When Cu (annealed, 273 K) is measured, the resistivity is 1.56 μΩ cm.